When EuFe2As1.4P0.6 (I4/mmm, ThCr2Si2 type) is measured, the unit cell is a = 3.89 Å, c = 11.835 Å.
When Rb2.74(NH4)2.26Fe3O(SO4)6(H2O)7 is measured, the unit cell is a = 9.783 Å, b = 9.586 Å, c = 18.389 Å.
Researchers measured Ba(Y0.67W0.33)O3 (Fm-3m, (NH4)3FeF6 structure, ordered perovskite) and found that its unit cell is a = 8.374 Å.
Researchers measured CuU2F10(H2O)8 (orthorhombic) and found that its unit cell is a = 8.73 Å, b = 7.16 Å, c = 20.78 Å.
Researchers measured Mg (P63/mmc, hcp, 300 K) and found that its unit cell is a = 3.209 Å, c = 5.209 Å.
Researchers measured NaMnBi (P4/nmm, powder) and found that its unit cell is a = 4.571 Å, c = 7.743 Å.
Researchers measured RbAg4I5 (cubic) and found that its unit cell is a = 11.24 Å.
When KVO3 (orthorhombic) is measured, the unit cell is a = 5.7 Å, b = 10.82 Å, c = 5.22 Å.
Researchers measured Na3AsSe4(H2O)9 (P213) and found that its unit cell is a = 12.149 Å.
When Ac (fcc) is measured, the unit cell is a = 5.31 Å.
When Na6(Sb12O18)(SbSe3)2Na1.86Sb0.14(OH)2.28(H2O)4.02 (P63/m, cetineite type) is measured, the unit cell is a = 14.423 Å, c = 5.565 Å.
Researchers measured HgHPO4 (triclinic) and found that its unit cell is a = 6.288 Å, b = 7.309 Å, c = 7.276 Å.
When ThOSe (P4/nmm, PbFCl type) is measured, the unit cell is a = 4.038 Å, c = 7.03 Å.
Researchers measured SiO2 (P63/mmc, tridymite, hexagonal HC, high-temperature form, exists above 465 C) and found that its unit cell is a = 5.05 Å, c = 8.27 Å.
Researchers measured Ba2AmPaO6 (ordered perovskite) and found that its unit cell is a = 8.793 Å.
Researchers measured MgS (F-43m, zincblende) and found that its unit cell is a = 5.62 Å.
Researchers measured Sm3Fe5O12 (Ia-3d, garnet, 298 K) and found that its unit cell is a = 12.524 Å.
Researchers measured Ti (Fm-3m, film, fcc, nanocrystalline, ECR plasma sputtered on NaCl) and found that its unit cell is a = 4.116 Å.
When Ca3N2 (β, hexagonal) is measured, the unit cell is a = 3.57 Å, c = 4.13 Å.
Researchers measured ThO2 (Fm-3m, fluorite, 298 K) and found that its unit cell is a = 5.6 Å.
Researchers measured Pd9Te4 (telluropalladinite) and found that its unit cell is a = 7.45 Å, b = 13.95 Å, c = 8.82 Å.
Researchers measured NaO2 (β, cubic pyrite-like, disordered O2 groups, 293 K) and found that its unit cell is a = 5.49 Å.
Researchers measured TiO0.80 (Fm-3m, B1 (NaCl)) and found that its unit cell is a = 4.192 Å.
Researchers measured (CO2)7.42(H2O)46 (Pm-3n, structure I clathrate hydrate, 173 K) and found that its unit cell is a = 11.893 Å.
Researchers measured CaAl2Fe4O10 (monoclinic, pseudocell) and found that its unit cell is a = 9.9 Å, b = 14.93 Å, c = 5.28 Å.
Researchers measured PrSi2 (α, orthorhombic) and found that its unit cell is a = 4.23 Å, c = 13.68 Å.
Researchers measured Y2Fe14BH3.6 (P42/mnm, 10 K) and found that its unit cell is a = 8.88 Å, c = 12.114 Å.
When ErCo1.67V0.33H3.83 (Fd-3m, powder, MgCu2 type) is measured, the unit cell is a = 7.746 Å.
Researchers measured Cs2NaSbCl6 (powder, cubic) and found that its unit cell is a = 10.77 Å.
When CeInAu (P-62m, powder, Fe2P type) is measured, the unit cell is a = 7.691 Å.
Researchers measured Ca9.64(PO4)5.73(BO3)0.27(BO2)0.73O0.27 (P-3, apatite) and found that its unit cell is a = 9.456 Å, c = 6.905 Å.
Researchers measured Li4SiO4 and found that its unit cell is a = 5.298 Å, b = 6.102 Å, c = 5.15 Å.